CePd2Al is a metal, with no band gap.

CeRh3 has no band gap: it is a metal.